Researchers measured LiInSn (F-43m, MgAgAs type) and found that its unit cell is a = 6.676 Å.